Experimental results

[experimental] TiNi2Sn (Fm-3m, powder, AlCu2Mn type): density = 8.35 g/cm³